Values from experiment

[measured] CuI (F-43m, γ, zincblende): static permittivity = 7.1
[measured] SiO2 (amorphous, film, deposited or sputtered film): static permittivity = 4
[measured] Al2O3 (ceramic, 99.5% Al2O3, dense, at 1000 MHz, 298 K): static permittivity = 9.3
[measured] SiC (ceramic, α, at 1 MHz, 298 K): static permittivity = 10.2
[measured] Pb0.98(Zr0.52Ti0.48Nb0.024)O3 (ceramic, eps33 at constant stress, along poling axis, along c): static permittivity = 1700
[measured] K0.47Na0.47Li0.06NbO3 (ceramic, perovskite, 298 K): static permittivity = 500
[measured] Gd2O3: static permittivity = 17
[measured] SiO2 (quartz, ST cut, X propagation, surface-wave orientation): static permittivity = 4.5